Reported measurements

When GaAs (F-43m, zincblende, averaged, light holes) is measured, the hole mass is 0.08 m_e. Researchers measured Mn15Si26 (along [001], 600 K) and found that its hole mass is 15 m_e.